Values from experiment

compound, source, unit cell
"Dy2O2SO4 (powder, orthorhombic)", experimental, c = 12.76 Å
Fe2Ta4N5 (P-62m), experimental, "a = 5.156 Å, c = 10.31 Å"
"Tb0.5Eu0.5MnO3 (powder, orthorhombic perovskite, Pbnm)", experimental, "a = 5.32 Å, b = 5.856 Å, c = 7.424 Å"
"Cu3Sn (ε', orthorhombically deformed A3, approximate composition)", experimental, "a = 9.93 Å, b = 5.5 Å"
LiSrH3 (perovskite type), experimental, a = 3.833 Å
"NH4CN (P42/mcm, tetragonal, 308 K)", experimental, "a = 4.16 Å, c = 7.64 Å"
"Al80Pd10Fe10 (decagonal quasicrystal, period along the tenfold axis)", experimental, c = 16 Å
"Co9S8 (Fm-3m, cubic, Co-rich limit)", experimental, a = 9.928 Å
"Sr9.97Eu0.03(PO4)6O (P63/m, powder, apatite)", experimental, "a = 9.75 Å, c = 7.276 Å"
"NiP2 (NiP2 type, monoclinic, annealed at 700 C, with Ni5P4)", experimental, c = 6.073 Å
"Er (P63/mmc, hcp, 293 K)", experimental, c = 5.596 Å
"Cu2HgGeS4 (tetragonal, low-temperature modification)", experimental, a = 5.49 Å
GeAs2 (orthorhombic GeAs2 type), experimental, a = 14.74 Å
"FeOF (P42/mnm, rutile)", experimental, c = 3.058 Å
"Fe0.94Cr1.06O3 (powder, γ (cubic), oxidised from 130 nm spinel)", experimental, a = 8.281 Å
Mg2Sn (CaF2 type), experimental, a = 6.784 Å
Na4P2O6(H2O)10 (monoclinic), experimental, "a = 16.82 Å, b = 6.96 Å, c = 14.5 Å"
Cu2HgI4 (E3_1 type), experimental, a = 6.09 Å
"MnS (α, face-centred cubic)", experimental, a = 5.224 Å
"PdBi2O4 (P4/ncc, CuBi2O4 type)", experimental, "a = 8.622 Å, c = 5.907 Å"
CsBF4, experimental, "a = 9.658 Å, b = 5.895 Å, c = 7.636 Å"
"SiO2 (P6222, β-quartz, high-temperature phase, listed with 575 C)", experimental, "a = 4.997 Å, c = 5.458 Å"
"Cu2CdSiS4 (low-temperature, orthorhombic)", experimental, b = 6.481 Å
"HPb4Cu4Si4O12(HCO3)4(OH)4Cl (I4/m, ashburtonite)", experimental, "a = 14.234 Å, c = 6.103 Å"